Reported measurements

- Cu (polycrystal, oxygen-free copper): Young's modulus (experimental) 130 GPa
- Si (along [110]): Young's modulus (experimental) 168 GPa
- Al (commercial purity (2S), 298 K): Young's modulus (experimental) 71 GPa
- MgO (polycrystal): Young's modulus (experimental) 332 GPa